Measured properties

By experiment, one obtains for La0.8Sr0.2MnO3 (oxygen-nonstoichiometric, oxide-ion part, for O) an activation energy of ionic conduction of 2.8 eV.
By experiment, one obtains for BaCe0.4Zr0.4Gd0.1Dy0.1O3 (ceramic, total conductivity, wet nitrogen, oxygen-deficient, for H) an activation energy of ionic conduction of 0.59 eV.
Measurements on Li2SiO3 (amorphous, film, 80 nm PLD film on SiO2 glass, for Li) yield an activation energy of ionic conduction of 0.88 eV.
By experiment, one obtains for GdLaZr2O7 (Fd-3m, pyrochlore, for O) an activation energy of ionic conduction of 0.81 eV.
Measurements on Pb0.91Y0.09SnF4.09 (polycrystal, below the inflection at 435-475 K, from σT Arrhenius plot, for F) yield an activation energy of ionic conduction of 0.47 eV.
Measurements on NaCl (from fit of sigma T, 823 to 1000 K) yield an activation energy of ionic conduction of 1.9 eV.
Measurements on La0.45Pr0.45Sr0.1Ga0.8Mg0.2O2.85 (ceramic, perovskite, total conductivity in air, partly electronic, for O) yield an activation energy of ionic conduction of 0.91 eV.
Measurements on NaBr (low-temperature region) yield an activation energy of ionic conduction of 0.8 eV.